Ag8SnSe6 (298 K) by measurement -> formation enthalpy -320.4 kJ/mol
CuO (298 K) by measurement -> formation enthalpy -150 kJ/mol